Table 5. Band-gap energy of some solids
Material	$E_g$ (eV)
NaBa4Ge3S10Cl	3.49
Re6Se8Cl2	1.58